composition, source, Néel temperature [K]
U(Pt0.95Pd0.05)3, lab-measured, 5.8
"BaFe2As2 (approximate, given as about equal to the structural transition temperature)", lab-measured, 140
CuBr2(H2O)2 (approximate value), lab-measured, 6
FePS3 (first-order transition), lab-measured, 120
"CuFeS2 (I-42d, chalcopyrite)", lab-measured, 800
"RbNiBr3 (TN2, lower of two successive magnetic transitions)", lab-measured, 21.47
ErNiAl, lab-measured, 6
TbFeO3 (Fe ordering), lab-measured, 651
Er0.5Dy0.5 (basal plane helix), lab-measured, 140
Nd0.45Sr0.55MnO3 (Pnma), lab-measured, 220
"CeCu2Si2 (incommensurate spin-density wave, stoichiometric)", lab-measured, 0.7
V2O3 (coincides with metal-insulator transition), lab-measured, 168
Mn3Zn0.5Ge0.5N, lab-measured, 530
"MnO2 (α, bulk)", lab-measured, 24.5
FePS3, lab-measured, 123
"MnF2 (P42/mnm, rutile)", lab-measured, 67.4
NiO (face-centred cubic), lab-measured, 525
MnBr2, lab-measured, 2
"HoS (Fm-3m, rocksalt)", lab-measured, 19
DyCu2Si2, lab-measured, 11
AuMn, lab-measured, 500
Er0.20Tb0.80 (approximate), lab-measured, 205
TbAsO4 (zircon type), lab-measured, 1.5
NiCl2(H2O)2 (upper of two magnetic transitions), lab-measured, 7.3
"MnAu (body-centred tetragonal, c/a < 1)", lab-measured, 515
"Tm2Fe3Si5 (P4/mnc, Sc2Fe3Si5 type)", lab-measured, 1.13
"HoBa2Cu3O6.8 (powder, Ho ordering)", lab-measured, 0.14
KFeF4, lab-measured, 134
"Ce3Pd20Si6 (Fm-3m, Cr23C6 type, zero field, lower of two transitions)", lab-measured, 0.24
"NiFeF5(H2O)2 (magnetic ordering temperature, printed as T_N)", lab-measured, 31
DyCrO3 (perovskite), lab-measured, 146
"Sm3Ga5O12 (Ia-3d, garnet, one of two different samples)", lab-measured, 0.967